## EuTl3
Experimental results
magnetic order: antiferromagnetic

## NaNiF3 (perovskite, G-type, canted at low temperature)
Experimental results
magnetic order: antiferromagnetic

## (Gd0.211Co0.789)0.922Mo0.078 (amorphous)
Experimental results
magnetic order: ferrimagnetic

## CaCo2P2 (collapsed tetragonal, A-type, ferromagnetic Co-P planes coupled antiferromagnetically)
Experimental results
magnetic order: antiferromagnetic

## GdCo2 (amorphous)
Experimental results
magnetic order: ferrimagnetic

## LaMn3Cr4O12 (AA'3B4O12 perovskite)
Experimental results
magnetic order: antiferromagnetic

## PrNiO3 (perovskite)
Experimental results
magnetic order: antiferromagnetic

## Fe0.65Co0.35 (cubic)
Experimental results
magnetic order: ferromagnetic

## FeB
Experimental results
magnetic order: ferromagnetic

## Y2BaCuO5 (Pnma, 211-phase, orthorhombic Pbnm)
Experimental results
magnetic order: antiferromagnetic

## FeCl3
Experimental results
magnetic order: antiferromagnetic

## Bi0.5Sr0.5Fe0.5Cr0.25Nb0.25O3 (spin-frustrated)
Experimental results
magnetic order: ferromagnetic

## MnCoGe (Pnma, TiNiSi type, collinear)
Experimental results
magnetic order: ferromagnetic

## FeF2 (body-centred tetragonal magnetic ion lattice)
Experimental results
magnetic order: antiferromagnetic

## MnSe0.9Te0.1 (Fm-3m, NaCl type)
Experimental results
magnetic order: antiferromagnetic

## CoPd (superlattice (ordered))
Experimental results
magnetic order: ferromagnetic

## NpFe2Si2 (I4/mmm, CeAl2Si2 type)
Experimental results
magnetic order: antiferromagnetic

## MgFe2O4 (inverse spinel)
Experimental results
magnetic order: ferrimagnetic

## Dy (bulk, below about 85 K; helical antiferromagnetic from 85 to 180 K)
Experimental results
magnetic order: ferromagnetic

## NpCo2Si2 (Np moments canted 52 deg from c axis)
Experimental results
magnetic order: antiferromagnetic

## Fe2O3 (γ, spinel)
Experimental results
magnetic order: ferrimagnetic

## Fe2O3 (γ, bulk)
Experimental results
magnetic order: ferrimagnetic

## Cu0.5Co0.5Fe1.99Sm0.01O4 (powder, spinel)
Experimental results
magnetic order: ferrimagnetic

## GdCu4Al (P6/mmm, CaCu5 type)
Experimental results
magnetic order: antiferromagnetic

## CrPt (tetragonal)
Experimental results
magnetic order: antiferromagnetic

## TbFeO3 (canted, weak net moment)
Experimental results
magnetic order: antiferromagnetic

## UAuSn (P63/mmc, CaIn2 type)
Experimental results
magnetic order: antiferromagnetic

## Li2IrO3 (γ, incommensurate non-coplanar spiral)
Experimental results
magnetic order: antiferromagnetic

## Au4Mn (ordered tetragonal)
Experimental results
magnetic order: ferromagnetic

## Dy (low temperature; antiferromagnetic at higher temperature)
Experimental results
magnetic order: ferromagnetic

## EuLuCuTe3
Experimental results
magnetic order: ferromagnetic

## Ni (Fm-3m, fcc)
Experimental results
magnetic order: ferromagnetic